AgCl (Fm-3m, NaCl type) was studied experimentally, and its linear thermal expansion coefficient equals 32.9 10⁻⁶/K.

Sc (P63/mmc, α, close-packed hexagonal, along a, 297 K) was studied experimentally, and its linear thermal expansion coefficient equals 7.6 10⁻⁶/K.

Mg2Al4Si5O18 (ceramic, cordierite, 97% dense, 473 K) was studied experimentally, and its linear thermal expansion coefficient equals 1.3 10⁻⁶/K.

Fe3Si (1143 to 1343 K) was studied experimentally, and its linear thermal expansion coefficient equals 11 10⁻⁶/K.

As measured, CrB2 (hexagonal, 293 to 1273 K) is found to have a linear thermal expansion coefficient of 11 10⁻⁶/K.

Pu (P21/m, α, mean over phase range, on heating) was studied experimentally, and its linear thermal expansion coefficient equals 63.2 10⁻⁶/K.

AgCl (cubic) was studied experimentally, and its linear thermal expansion coefficient equals 32.4 10⁻⁶/K.

As measured, SrCu3Fe3.5Mn0.5O12 (cubic perovskite, near room temperature) is found to have a linear thermal expansion coefficient of -6.4 10⁻⁶/K.

As measured, GaP (300 K) is found to have a linear thermal expansion coefficient of 5.3 10⁻⁶/K.

Ag (pure, annealed) was studied experimentally, and its linear thermal expansion coefficient equals 19 10⁻⁶/K.

As measured, Ag (1100 K) is found to have a linear thermal expansion coefficient of 27.1 10⁻⁶/K.

K was studied experimentally, and its linear thermal expansion coefficient equals 84.1 10⁻⁶/K.

As measured, Al6Si2O13 (ceramic, mullite, 298 to 1273 K) is found to have a linear thermal expansion coefficient of 5.2 10⁻⁶/K.

As measured, Cu4Al3 is found to have a linear thermal expansion coefficient of 16.1 10⁻⁶/K.

As measured, Ba2Si3O8 is found to have a linear thermal expansion coefficient of 12.6 10⁻⁶/K.

ThO2 (1273 K) was studied experimentally, and its linear thermal expansion coefficient equals 9 10⁻⁶/K.